Values from experiment

Gd2(MoO4)3 (orthorhombic, point group mm2) by measurement -> elastic constant C66 33 GPa
Ba2NaNb5O15 (orthorhombic mm2, constant electric field) by measurement -> elastic constant C66 76 GPa